Measured properties

Bi2WO6 (powder, orthorhombic, 4f5/2, calcined powder containing biomass carbon, for W) by measurement -> core-level binding energy 37.09 eV
Ag2O (3d5/2, for Ag) by measurement -> core-level binding energy 368.6 eV
ZnO (O 1s, relative to Fermi level, for O) by measurement -> core-level binding energy 530.6 eV
LaMnO3 (powder, perovskite, Mn 2p, lowest of three fitted components; La-deficient (La/Mn 0.91), for Mn) by measurement -> core-level binding energy 641.6 eV
Ge (3d5/2, for Ge) by measurement -> core-level binding energy 29.1 eV
ZnO (3d, for Zn) by measurement -> core-level binding energy 10 eV
AlF3 (powder, η, F 1s, main species, referenced to Au 4f7/2 at 84 eV, for F) by measurement -> core-level binding energy 689.1 eV
Ag (M3 (3p3/2), for Ag) by measurement -> core-level binding energy 571 eV
La (5p3/2, for La) by measurement -> core-level binding energy 16.8 eV
V2O5 (powder, V 2p1/2, for V) by measurement -> core-level binding energy 526 eV
WO3 (W 4f7/2, for W) by measurement -> core-level binding energy 35 eV
Mo (3p3/2, for Mo) by measurement -> core-level binding energy 392.5 eV
GaN (P63mc, film, wurtzite, 3d, n-type (Si-doped), cleaved a-plane surface, relative to Fermi level, for Ga) by measurement -> core-level binding energy 20.5 eV
ZnI2 (3d, for Zn) by measurement -> core-level binding energy 10.7 eV
CdO (4s, for Cd) by measurement -> core-level binding energy 109 eV
Cu (2p3/2, archaeological copper after 9 min Ar+ etching, some residual oxide, for Cu) by measurement -> core-level binding energy 932.5 eV
Mg3V2O8 (powder, orthorhombic, 1s, for Mg) by measurement -> core-level binding energy 1303.9 eV
Co (2p3/2, for Co) by measurement -> core-level binding energy 778.1 eV
V2O5 (V 2p3/2, for V) by measurement -> core-level binding energy 516.6 eV
FeS (S 2p, referenced to C 1s = 285.0 eV, for S) by measurement -> core-level binding energy 161.8 eV
Cd (3d3/2, for Cd) by measurement -> core-level binding energy 411.8 eV
YBa2Cu3O7 (2p3/2 (L3), for Cu) by measurement -> core-level binding energy 932.8 eV
As (As 3d, for As) by measurement -> core-level binding energy 41.6 eV
KI (2p1/2, for K) by measurement -> core-level binding energy 296.1 eV